How wide is the band gap in CsHgYSe3? It's 2.54 eV.

SrCdGeSe4 is known to have a band gap of 1.9 eV.